## Al2O3 (R-3c, (0001) face, α, liquid metal, in Ar + H2, with Ag)
Lab-measured results
work of adhesion: 0.436 J/m²

## C (graphite, in dry N2, not clean surfaces in vacuum; DMT contact model, with W)
Lab-measured results
work of adhesion: 0.014 J/m²